Q: What standard entropy has been measured for C (Fd-3m, diamond, 298 K)?
A: 2 J/(mol K).

Q: What standard entropy has been measured for OsF6 (cubic, 298 K)?
A: 246.02 J/(mol K).

Task: give the experimental result for Sr (298 K).
Answer: standard entropy 52.3 J/(mol K)

Task: give the experimental result for CuCl2 (298 K).
Answer: standard entropy 108 J/(mol K)

Q: What standard entropy has been measured for FeBr2 (298 K)?
A: 140.7 J/(mol K).

Q: What standard entropy has been measured for Sm2(MoO4)3 (orthorhombic)?
A: 446 J/(mol K).

Q: What standard entropy has been measured for K2SO4 (arcanite, 298.15 K)?
A: 175.6 J/(mol K).

Q: What standard entropy has been measured for Ba(ClO4)2(H2O)3?
A: 393 J/(mol K).

Q: What standard entropy has been measured for RbCl (298.15 K)?
A: 94.6 J/(mol K).

Q: What standard entropy has been measured for PbC2O4 (298 K)?
A: 146 J/(mol K).

Task: give the experimental result for HgO (red form, 298 K).
Answer: standard entropy 71.97 J/(mol K)

Task: give the experimental result for Ca6Fe2(SO4)3(OH)12(H2O)26 (Fe-ettringite, 298 K).
Answer: standard entropy 1937 J/(mol K)

Q: What standard entropy has been measured for Bi2Te3 (hexagonal, 298 K)?
A: 261.1 J/(mol K).

Task: give the experimental result for MgCO3 (magnesite, 298.15 K).
Answer: standard entropy 65.1 J/(mol K)

Q: What standard entropy has been measured for NaF (cubic, 298 K)?
A: 51 J/(mol K).

Task: give the experimental result for Bi2SeO5 (polycrystal, 298.15 K).
Answer: standard entropy 240 J/(mol K)

Task: give the experimental result for MgAl2O4 (spinel, 298 K).
Answer: standard entropy 80.63 J/(mol K)

Task: give the experimental result for Ce (Fm-3m, fcc (A1), 298 K).
Answer: standard entropy 69.62 J/(mol K)

Task: give the experimental result for PbCO3 (orthorhombic, 298 K).
Answer: standard entropy 131 J/(mol K)

Q: What standard entropy has been measured for Ho (P63/mmc, hcp, 298.15 K)?
A: 75.02 J/(mol K).

Q: What standard entropy has been measured for CaO (298.15 K)?
A: 37.75 J/(mol K).

Q: What standard entropy has been measured for VN (cubic)?
A: 37 J/(mol K).

Q: What standard entropy has been measured for NiSe1.05 (298 K)?
A: 75.2 J/(mol K).

Task: give the experimental result for Mg2Si2O6 (P21/c, clinoenstatite, 298 K).
Answer: standard entropy 135 J/(mol K)

Q: What standard entropy has been measured for HReO4 (298 K)?
A: 152.3 J/(mol K).

Q: What standard entropy has been measured for Mn2TiO4 (tetragonal, 298 K)?
A: 170.3 J/(mol K).

Q: What standard entropy has been measured for Mg(ClO4)2(H2O)6 (298 K)?
A: 521 J/(mol K).

Q: What standard entropy has been measured for MnSe (α, third law, heat capacity extrapolated below 54 K, 298.15 K)?
A: 90.8 J/(mol K).

Q: What standard entropy has been measured for BaF2 (298 K)?
A: 96.4 J/(mol K).

Task: give the experimental result for CdBr2 (298 K).
Answer: standard entropy 133.5 J/(mol K)

Task: give the experimental result for CaC2 (α, 298 K).
Answer: standard entropy 70.3 J/(mol K)

Q: What standard entropy has been measured for Zn5(OH)6(CO3)2 (hydrozincite, 298.15 K)?
A: 436 J/(mol K).